According to lab measurements, CuBr (F-43m, zincblende) has a static permittivity of 7.
In the laboratory, BaTiO3 (ceramic, laminate, 0.103 mol% Ho, 0.10 wt% MnO, 0.1 wt% SiO2 added) shows a static permittivity of 1810.
According to lab measurements, InAs has a static permittivity of 14.9.
In the laboratory, Be3Al2Si6O18 (beryl, slowly varying field, along c) shows a static permittivity of 6.24.
In the laboratory, Ba3CuNb2O9 (ceramic, small-signal, approximate, 298 K) shows a static permittivity of 50.
In the laboratory, K0.5Bi0.5TiO3 (ceramic, at 10 kHz, high loss (tan delta 0.51), 298 K) shows a static permittivity of 511.
In the laboratory, ZnSe (cubic, 300 K) shows a static permittivity of 9.1.
According to lab measurements, SiO2 (amorphous, IR grade, at 1 kHz) has a static permittivity of 3.91.
In the laboratory, CaCO3 (aragonite, at about 100 MHz, along a) shows a static permittivity of 9.8.
In the laboratory, Ba16Nb12TiO48 (ceramic, at microwave frequency) shows a static permittivity of 42.9.
In the laboratory, Zn0.2Ni0.8TiO3 (R-3, ceramic, ilmenite, microwave frequency, sintered at 1150 C) shows a static permittivity of 22.
According to lab measurements, Sr3CoTa2O9 (ceramic, perovskite, microwave, 7 GHz) has a static permittivity of 23.
In the laboratory, PbZrO3 (perovskite) shows a static permittivity of 250.
In the laboratory, KH2AsO4 (small-signal, along a, 298 K) shows a static permittivity of 62.
According to lab measurements, Sr0.5Ba0.5Nb2O6 has a static permittivity of 400.
According to lab measurements, Pb0.5Ca0.5Na0.25Nb0.75O3 (ceramic, at 3.5 GHz) has a static permittivity of 72.
According to lab measurements, Sm0.8Y0.2TiNbO6 (ceramic, at microwave frequency) has a static permittivity of 30.
According to lab measurements, NaCl has a static permittivity of 6.3.
In the laboratory, PbZrO3 (400 K) shows a static permittivity of 200.
According to lab measurements, Si3N4 (amorphous, film, CVD film) has a static permittivity of 7.4.
According to lab measurements, Na2CO3 (at 0.2 MHz, 291 K) has a static permittivity of 8.75.
According to lab measurements, BaSm2Ti4O12 (ceramic, at 1 MHz) has a static permittivity of 80.
In the laboratory, SiO2 (amorphous, film, low frequency) shows a static permittivity of 3.8.
According to lab measurements, PbZr0.45Ti0.55O3 (film, perovskite, along polarisation direction) has a static permittivity of 400.
According to lab measurements, Pb0.99Ca0.01Zr0.53Ti0.47O3 (ceramic, poled, constant stress (eps33T), along poling axis) has a static permittivity of 624.
In the laboratory, BaTiO3 (film, at 1 kHz, 298 K) shows a static permittivity of 192.
In the laboratory, SiO2 (α-quartz, clamped (constant strain), along a, 300 K) shows a static permittivity of 4.48.
According to lab measurements, CaF2 (Fm-3m, fluorite, at MHz frequency) has a static permittivity of 6.76.
In the laboratory, SiO2 (quartz, at 1 THz, along c) shows a static permittivity of 4.64.
According to lab measurements, Li2TiO3 (ceramic, microwave, sintered with LiF aid at 950 C) has a static permittivity of 24.01.
In the laboratory, ZnS (film, evaporated film, at 1 kHz, 298 K) shows a static permittivity of 8.5.
According to lab measurements, Ba4Nd8.333YbTi18O54 (ceramic, at microwave frequencies) has a static permittivity of 78.4.